Laboratory data

C (α-graphite, sublimation enthalpy to C atoms) was studied experimentally, and its cohesive energy equals 715 kJ/mol.

As measured, Be (enthalpy of formation of monatomic gas at 298 K, 298 K) is found to have a cohesive energy of 326.4 kJ/mol.

As measured, P (atomization enthalpy at 298 K, 298 K) is found to have a cohesive energy of 315 kJ/mol.

K2O (atomization enthalpy from thermochemical formation enthalpies) was studied experimentally, and its cohesive energy equals 789 kJ/mol.

As measured, Ba (enthalpy of atomization at 25 C, 298 K) is found to have a cohesive energy of 178 kJ/mol.

Ni (Fm-3m, fcc, sublimation enthalpy at 298 K, 298 K) was studied experimentally, and its cohesive energy equals 429.7 kJ/mol.

As measured, Tl (heat of atomization at 298 K, 298 K) is found to have a cohesive energy of 180 kJ/mol.

Ce (standard enthalpy of atomisation from the element's standard state, not 0 K energy) was studied experimentally, and its cohesive energy equals 423 kJ/mol.

As measured, Rb (atomization enthalpy at 0 K, 0 K) is found to have a cohesive energy of 82 kJ/mol.

Au (atomization enthalpy at 0 K, 0 K) was studied experimentally, and its cohesive energy equals 368 kJ/mol.

PbSO4 (atomisation enthalpy at 298 K, 298.15 K) was studied experimentally, and its cohesive energy equals 2390.4 kJ/mol.

Pu (standard enthalpy of vaporization to atoms) was studied experimentally, and its cohesive energy equals 342 kJ/mol.

As measured, Ni (heat of atomization at 298 K, 298 K) is found to have a cohesive energy of 430 kJ/mol.

K (enthalpy of atomization at 298 K, from standard state, 298 K) was studied experimentally, and its cohesive energy equals 89.62 kJ/mol.

As measured, Ta (atomisation enthalpy at 298 K, from standard state, 298 K) is found to have a cohesive energy of 782 kJ/mol.

Rb (atomisation enthalpy at 298 K, 298 K) was studied experimentally, and its cohesive energy equals 82 kJ/mol.